Values from experiment

formula & method & refractive index \\
\hline
KFe3(SO4)2(OH)6 (R3m, at 589 nm, jarosite, in the basal plane) & experiment & 1.8 \\
LiNbO3 (R3c, at 600 nm, congruent composition, along c) & experiment & 2.2 \\
RbHSO4 (P21/c, at 589 nm, monoclinic, middle principal value) & experiment & 1.5 \\
Zn2SiO4 (R-3, at 589 nm, willemite, approximate, along c) & experiment & 1.7 \\
K2Co(SO4)2(H2O)6 (at 656 nm, monoclinic, least principal value) & experiment & 1.5 \\
Os (at 619.9 nm) & experiment & 4 \\
CaHPO4(H2O)2 (at 589 nm, monoclinic, middle principal value) & experiment & 1.5 \\
(K2S5O6)2(H2O)3 (at 589 nm, least principal value, 298 K) & experiment & 1.6 \\
CdSe & experiment & 2.5 \\
CuI (at 589 nm, cubic) & experiment & 2.3 \\
Si (film, sputtered film, middle of transparent range) & experiment & 3.6 \\
LiNbO3 (film, at 632.8 nm, liquid-phase epitaxial film on Z-cut LiTaO3, in the basal plane) & experiment & 2.3 \\
SrCO3 (at 589 nm, strontianite, least principal value) & experiment & 1.5 \\
CeO2 (film, at 600 nm) & experiment & 2.4 \\
FeSi2 (film, at 619.9 nm, defect CsCl, metallic phase, epitaxial on Si) & experiment & 3.4 \\
MgTh(NO3)6(H2O)8 (at 589 nm, greatest principal value) & experiment & 1.5 \\
MoSi2 (I4/mmm, at 281.8 nm, C11b, in the basal plane) & experiment & 2.5 \\
(UO2)3P2O8(H2O)6 (at 589 nm, phosphuranylite, greatest principal value) & experiment & 1.7 \\
Ag (at 532 nm) & experiment & 0.054 \\
SiO2 (at 193.583 nm, α, crystalline, in the basal plane) & experiment & 1.7 \\
Ca3MgSi2O8 (at 589 nm, merwinite, middle principal value) & experiment & 1.7 \\
Zn(AsO3OH)(H2O) (P-1, at 589 nm, koritnigite, least principal value) & experiment & 1.6 \\
ZrSiO4 (at 589 nm, zircon, natural gem, golden, Indo-China, greatest principal value) & experiment & 2 \\
MgSO4(H2O) (monoclinic, single value listed) & experiment & 1.5 \\